Experimental results

As measured, (NH4)2SO4 is found to have a ferroelectric Curie temperature of 223 K.
TlInS2 (first-order lock-in transition from incommensurate phase) was studied experimentally, and its ferroelectric Curie temperature equals 202 K.
As measured, NH4HSO4 (second-order transition) is found to have a ferroelectric Curie temperature of 270 K.
As measured, BaTiO3 (ceramic, perovskite) is found to have a ferroelectric Curie temperature of 401 K.
Sr2Nb2O7 was studied experimentally, and its ferroelectric Curie temperature equals 1620 K.
KH2PO4 (free crystal, acoustic mode frequency reaches zero) was studied experimentally, and its ferroelectric Curie temperature equals 122 K.
CsH2AsO4 (KH2PO4 type) was studied experimentally, and its ferroelectric Curie temperature equals 143 K.
As measured, BaTiO3 (P4mm, tetragonal perovskite, tetragonal to cubic transition) is found to have a ferroelectric Curie temperature of 393 K.
SbSI0.77Br0.23 was studied experimentally, and its ferroelectric Curie temperature equals 270 K.
Sr2KNb5O15 (tetragonal tungsten bronze) was studied experimentally, and its ferroelectric Curie temperature equals 437 K.
Sr0.75Ba0.25Nb2O5 (tungsten bronze) was studied experimentally, and its ferroelectric Curie temperature equals 333 K.
KTa0.63Nb0.37O3 (cubic to tetragonal, first order) was studied experimentally, and its ferroelectric Curie temperature equals 282 K.
As measured, Ba0.9Ca0.1Ti2O5 (polycrystal, arc-melted, at 100 kHz) is found to have a ferroelectric Curie temperature of 685 K.
As measured, Bi0.7Ba0.3Fe0.686Sc0.014Ti0.3O3 (ceramic) is found to have a ferroelectric Curie temperature of 778 K.
As measured, Ni3B7O13Cl (boracite, cubic -43m to orthorhombic mm2 transition) is found to have a ferroelectric Curie temperature of 610 K.
Pb0.987Ge0.013Te (5.4e+17 carriers per cm³, n-type, from soft-mode frequency, cubic to rhombohedral) was studied experimentally, and its ferroelectric Curie temperature equals 47 K.
Ba2.02Li0.96Nb5O15 (tungsten bronze) was studied experimentally, and its ferroelectric Curie temperature equals 899 K.
As measured, LiCu2O2 (magnetically induced, polarisation along c appears below lower magnetic transition) is found to have a ferroelectric Curie temperature of 23 K.